Values from experiment

By experiment, one obtains for Nd0.5Sr0.5MnO3 (approximate; first-order transition from ferromagnetic to charge-ordered antiferromagnetic state) a Néel temperature of 150 K.
By experiment, one obtains for CrSb a Néel temperature of 723 K.
By experiment, one obtains for USb2 (P4/nmm, Cu2Sb type, susceptibility maximum) a Néel temperature of 206 K.
Measurements on NiF2 (canted antiferromagnet, weak ferromagnetic moment) yield a Néel temperature of 73.3 K.
Measurements on CsFeF4 (α) yield a Néel temperature of 160.3 K.
By experiment, one obtains for (CuCl0.95Br0.05)LaNb2O7 a Néel temperature of 7 K.
By experiment, one obtains for Pt0.733Fe0.267 (approximate, (1/2 0 0) ordering) a Néel temperature of 125 K.
By experiment, one obtains for PrBa2Cu3O6.93 (powder, Pr sublattice ordering) a Néel temperature of 17 K.